- AlN (P63mc, wurtzite, E1): zone-centre LO phonon (measured) 924 cm⁻¹
- Ga0.496In0.504P (film, InP-like mode, partially ordered alloy, 298 K): zone-centre LO phonon (measured) 366 cm⁻¹
- SiC (3C): zone-centre LO phonon (measured) 972 cm⁻¹
- InP (F-43m, zincblende, 300 K): zone-centre LO phonon (measured) 344 cm⁻¹
- Al0.2Ga0.8N (film, A1, along c): zone-centre LO phonon (measured) 776 cm⁻¹
- CdS0.27Se0.73 (E1, lower of two modes, in the basal plane): zone-centre LO phonon (measured) 208 cm⁻¹
- ZnSe (cubic): zone-centre LO phonon (measured) 252 cm⁻¹
- CdTe (F-43m, zincblende): zone-centre LO phonon (measured) 169 cm⁻¹
- AlN (P63mc, wurtzite, A1, low temperature): zone-centre LO phonon (measured) 894 cm⁻¹
- CdS (F-43m, film, cubic): zone-centre LO phonon (measured) 303 cm⁻¹
- AlN (P63mc, wurtzite, A1): zone-centre LO phonon (measured) 910 cm⁻¹
- GaAs (77 K): zone-centre LO phonon (measured) 286 cm⁻¹
- KCl (derived from TO frequency and measured dielectric constants): zone-centre LO phonon (measured) 212 cm⁻¹
- GaAs (zincblende): zone-centre LO phonon (measured) 292 cm⁻¹
- UO2 (Fm-3m, fluorite): zone-centre LO phonon (measured) 555 cm⁻¹
- GaAs (substrate beneath GaAs/AlAs superlattice, 300 K): zone-centre LO phonon (measured) 292 cm⁻¹
- AlSb (F-43m, zincblende, 300 K): zone-centre LO phonon (measured) 340 cm⁻¹
- CdSe: zone-centre LO phonon (measured) 210 cm⁻¹
- GaN (P63mc, film, wurtzite, A1, Mg-doped, on sapphire): zone-centre LO phonon (measured) 736 cm⁻¹
- MgO (Fm-3m, NaCl type): zone-centre LO phonon (measured) 730 cm⁻¹
- KBr (Fm-3m, NaCl type): zone-centre LO phonon (measured) 165 cm⁻¹
- ZnO (film, E1, doped with 1 at% Eu, 298 K): zone-centre LO phonon (measured) 594 cm⁻¹
- UO2 (1LO Raman band): zone-centre LO phonon (measured) 575 cm⁻¹
- In0.38Ga0.62As (F-43m, film, zincblende, InAs-type mode, 298 K): zone-centre LO phonon (measured) 233 cm⁻¹